Measured properties

In the laboratory, Tl2Ni(SeO4)2(H2O)6 (at 589 nm, greatest principal value) shows a refractive index of 1.656.
In the laboratory, H7NH4Ca2(PO4)4(H2O)2 (at 589 nm, middle principal value) shows a refractive index of 1.536.
In the laboratory, Yb2O3 (Ia-3, at 589 nm, C) shows a refractive index of 1.947.
According to lab measurements, Si (polycrystal, at 600 nm, deposited polysilicon film, approximate) has a refractive index of 4.1.
According to lab measurements, YVO4 (at 589 nm, zircon type, synthetic) has a refractive index of 1.98.
In the laboratory, CuBr (F-43m, at 656 nm, zincblende) shows a refractive index of 2.09.
According to lab measurements, Cu2(OH)3Cl (R-3, at 589 nm, paratacamite, along c) has a refractive index of 1.848.
According to lab measurements, Ca9Si6O18H2(OH)8(H2O)6 (at 589 nm, jennite, least principal value) has a refractive index of 1.552.